Au (quasi-isotropic, 298 K) was studied experimentally, and its Young's modulus equals 76.12 GPa.

NbC (1003 K) was studied experimentally, and its Young's modulus equals 500 GPa.

Ag0.736Cu0.045Sn0.219 (film, Ag3Sn type, layer in solder joint, composition by EDX) was studied experimentally, and its Young's modulus equals 97 GPa.

As measured, Si3N4 (amorphous, film, 298 K) is found to have a Young's modulus of 260 GPa.